Measured properties

When FeS (Pnma, MnP type, high-pressure phase, extrapolated to zero pressure, 298 K) is measured, the bulk modulus is 35 GPa.
Researchers measured CsI and found that its bulk modulus is 13.3 GPa.
Researchers measured H2 (P63/mmc, hcp, pure para-H2, 4.2 K) and found that its bulk modulus is 0.1825 GPa.
Researchers measured Pb (Murnaghan equation of state, 295 K) and found that its bulk modulus is 40.9 GPa.
When NiFe2O4 (Fd-3m, spinel) is measured, the bulk modulus is 182.3 GPa.
When Fe2O3 (R-3c, corundum) is measured, the bulk modulus is 206.6 GPa.
When MgGa2O4 (Fd-3m, spinel, derived from measured stiffnesses, 295 K) is measured, the bulk modulus is 192 GPa.
Researchers measured Cu (cold-drawn) and found that its bulk modulus is 140 GPa.
Researchers measured RbBr (Fm-3m, rocksalt, 293 K) and found that its bulk modulus is 13 GPa.
When Ir (298 K) is measured, the bulk modulus is 370.37 GPa.
When BaF2 (Fm-3m, fluorite, low-temperature limit) is measured, the bulk modulus is 62.6 GPa.
Researchers measured Mg (extrapolated to 0 K, 0 K) and found that its bulk modulus is 36.9 GPa.
Researchers measured GeO2 (quartz structure, isothermal) and found that its bulk modulus is 39.1 GPa.
Researchers measured MnO (Fm-3m, rocksalt (B1), K' fixed at 4) and found that its bulk modulus is 148 GPa.
Researchers measured Ag (100 K) and found that its bulk modulus is 107.7 GPa.
Researchers measured EuMnO3 (Pnma, powder, orthorhombic distorted perovskite, Birch-Murnaghan fit, 298 K) and found that its bulk modulus is 185 GPa.